Reported measurements

Task: give the experimental result for AgCl (enthalpy of isolated cation vacancy, for Ag).
Answer: vacancy formation energy 0.47 eV

Q: What vacancy formation energy has been measured for Ag0.854Zn0.146 (α, effective formation enthalpy, trapping model)?
A: 1.05 eV.

Q: What vacancy formation energy has been measured for Cu (monovacancy)?
A: 1.28 eV.

Task: give the experimental result for Ag0.7Zn0.3 (α).
Answer: vacancy formation energy 0.84 eV

Task: give the experimental result for Al (accepted literature value).
Answer: vacancy formation energy 0.69 eV

Q: What vacancy formation energy has been measured for Cu (best value from quenching and positron annihilation)?
A: 1.28 eV.

Task: give the experimental result for Ag (fcc, monovacancy).
Answer: vacancy formation energy 1.16 eV

Q: What vacancy formation energy has been measured for Cu (monovacancy, trapping model analysis)?
A: 1.17 eV.

Q: What vacancy formation energy has been measured for Nb?
A: 2.6 eV.

Task: give the experimental result for Mg (assignment to single vacancy uncertain).
Answer: vacancy formation energy 0.89 eV

Q: What vacancy formation energy has been measured for Pt (Fm-3m, fcc)?
A: 1.49 eV.

Q: What vacancy formation energy has been measured for Au (fcc)?
A: 0.93 eV.

Q: What vacancy formation energy has been measured for Na (Im-3m, bcc, one of two values listed)?
A: 0.39 eV.

Task: give the experimental result for Cu (for Cu).
Answer: vacancy formation energy 1.28 eV

Q: What vacancy formation energy has been measured for V (bcc)?
A: 2.2 eV.

Q: What vacancy formation energy has been measured for Cd?
A: 0.44 eV.

Task: give the experimental result for Au (monovacancy formation enthalpy).
Answer: vacancy formation energy 0.94 eV

Task: give the experimental result for Pb (fcc).
Answer: vacancy formation energy 0.54 eV

Q: What vacancy formation energy has been measured for Fe79Si21 (Fm-3m, DO3, approximate, formation enthalpy, Fe sublattice, for Fe)?
A: 1.1 eV.

Task: give the experimental result for Hf (α (hcp)).
Answer: vacancy formation energy 2.45 eV

Task: give the experimental result for ZrO2 (doubly ionised vacancy, oxygen released as 1/2 O2 gas, for O).
Answer: vacancy formation energy 8.7 eV

Q: What vacancy formation energy has been measured for Al (Fm-3m, fcc)?
A: 0.66 eV.

Task: give the experimental result for Al (fcc, for Al).
Answer: vacancy formation energy 0.67 eV

Task: give the experimental result for SiC (film, 4H, approximate, from equilibrium Z1/2 (carbon vacancy) concentration, annealed in Ar, for C).
Answer: vacancy formation energy 5.8 eV